Measured properties

| compound | zone-centre LO phonon [cm⁻¹], experimental |
|---|---|
| ZnS0.072Se0.928 (higher-frequency of two LO modes) | 305.7 |
| GaAs (intrinsic) | 292.1 |